Q: What transition pressure has been measured for Sm4Bi3 (I-43d, anti-Th3P4, approximate, isostructural first-order valence transition)?
A: 30 kbar.

Task: give the experimental result for ZnTe (semiconductor to metallic phase).
Answer: transition pressure 120 kbar

Task: give the experimental result for GaP (to metallic phase, increasing pressure).
Answer: transition pressure 220 kbar

Q: What transition pressure has been measured for CaCO3 (calcite, to monoclinic CaCO3(II))?
A: 15 kbar.

Q: What transition pressure has been measured for KBr (Fm-3m, rock salt, to CsCl structure, 298 K)?
A: 18 kbar.

Task: give the experimental result for AlSb (F-43m, zincblende, to orthorhombically distorted NaCl structure, beginning of transition).
Answer: transition pressure 77 kbar

Task: give the experimental result for CaCO3 (calcite, to calcite II).
Answer: transition pressure 14 kbar

Q: What transition pressure has been measured for CdS (P63mc, wurtzite, to NaCl type)?
A: 17.4 kbar.

Task: give the experimental result for Ce (γ, to alpha phase, 298 K).
Answer: transition pressure 7.5 kbar

Task: give the experimental result for TlI (orthorhombic, to cubic CsCl structure).
Answer: transition pressure 4.7 kbar

Task: give the experimental result for RbCl (Fm-3m, rock salt, to CsCl structure, 298 K).
Answer: transition pressure 5.2 kbar

Q: What transition pressure has been measured for Mg2SiO4 (forsterite, to beta phase, 1273 K)?
A: 120 kbar.

Q: What transition pressure has been measured for Sn (I41/amd, white tin, to body-centred tetragonal, two atoms per cell, 587 K)?
A: 39 kbar.

Task: give the experimental result for La0.175Nd0.525Ca0.3MnO3 (O'-orthorhombic perovskite, to O-orthorhombic, 16O sample).
Answer: transition pressure 1.5 kbar

Task: give the experimental result for Se (trigonal, to a metallic form).
Answer: transition pressure 140 kbar

Q: What transition pressure has been measured for Fe (α, to ε)?
A: 110 kbar.

Task: give the experimental result for SmS (Fm-3m, NaCl type, to metallic NaCl-type phase, isostructural electronic transition, 298 K).
Answer: transition pressure 6.5 kbar

Q: What transition pressure has been measured for GaAs (approximate, 298 K)?
A: 180 kbar.

Q: What transition pressure has been measured for BaF2 (Fm-3m, fluorite, to orthorhombic alpha-PbCl2 structure, 298 K)?
A: 26.8 kbar.

Q: What transition pressure has been measured for Gd (to a non-ferromagnetic high-pressure phase)?
A: 21.5 kbar.

Task: give the experimental result for KI (Fm-3m, rock salt, to CsCl structure, 298 K).
Answer: transition pressure 17.8 kbar

Task: give the experimental result for KCl (Fm-3m, NaCl type, to CsCl type, approximate, 293 K).
Answer: transition pressure 20 kbar

Task: give the experimental result for Sm0.80Eu0.20S (black (semiconducting), to golden metallic phase, increasing pressure).
Answer: transition pressure 15 kbar

Q: What transition pressure has been measured for GaP (F-43m, zincblende, to metallic beta-Sn structure (I4_1/amd), 300 K)?
A: 212 kbar.

Task: give the experimental result for Mg2SiO4 (Pnma, olivine (α), to β-Mg2SiO4 (distorted spinel), 1273 K).
Answer: transition pressure 143 kbar

Task: give the experimental result for SmS (Fm-3m, NaCl type, electronic collapse to metallic state, NaCl structure retained).
Answer: transition pressure 6.5 kbar

Task: give the experimental result for GaAs (polycrystal, onset under shock compression).
Answer: transition pressure 203 kbar

Q: What transition pressure has been measured for CeP (Fm-3m, NaCl type (B1), to CsCl type (B2))?
A: 150 kbar.

Q: What transition pressure has been measured for KCl (Fm-3m, rock salt, to CsCl structure, 298 K)?
A: 19.3 kbar.

Q: What transition pressure has been measured for ZnS (reverse transition on decreasing pressure)?
A: 105 kbar.

Task: give the experimental result for Ge0.94Sn0.06Te (R3m, rhombohedral, to cubic NaCl structure, 298 K).
Answer: transition pressure 27 kbar

Q: What transition pressure has been measured for MnF2 (distorted fluorite, tetragonal, to PbCl2 type; approximate, 298 K)?
A: 100 kbar.